When PbS (Fm-3m, galena, calculated from X-ray cell) is measured, the density is 7.57 g/cm³.
Researchers measured Ge2Sb2Te5 (trigonal, X-ray density) and found that its density is 6.35 g/cm³.
Researchers measured Hg2Cl2 (I4/mmm, calomel) and found that its density is 7.15 g/cm³.
When NbS2 is measured, the density is 4.6 g/cm³.
When Zr (P63/mmc, hcp, 293 K) is measured, the density is 6.52 g/cm³.
Researchers measured Ni(NH3)4(NO2)2 (C2/m, trans, monoclinic, 295 K) and found that its density is 1.82 g/cm³.
When La2O2SO4 (directly measured density, not X-ray) is measured, the density is 5.56 g/cm³.
Researchers measured Ru (cph, 293 K) and found that its density is 12.45 g/cm³.